Measured properties

Al0.6Zr0.7Mg0.7W3O12 (ceramic, orthorhombic, after complete release of crystal water, 470 to 1135 K) | experimental | linear thermal expansion coefficient 1.07 10⁻⁶/K